Laboratory data

composition	cohesive energy (experimental) [kJ/mol]
Tl (atomisation enthalpy at 25 C, 298 K)	182.2
NaCl (enthalpy of atomisation at 298.15 K, 298.15 K)	640.15
La (atomization enthalpy at 25 C, 298 K)	431
CsF	711
Y (standard enthalpy of atomization at 298 K, 298 K)	423
S (atomisation enthalpy)	279
Mg (atomisation enthalpy from standard state)	146.4
Ag (enthalpy of atomisation)	284.6
Ca (atomisation enthalpy from standard state)	178.2
Be (standard atomisation enthalpy at 298 K, 298 K)	324
Au (extrapolated to the melting point)	364
Pd (standard enthalpy of atomisation)	381
C (atomisation enthalpy at 298 K, 298 K)	717
Ca (enthalpy of atomization)	178
LiF (298 K)	854.33
Th (enthalpy of formation of monatomic gas)	575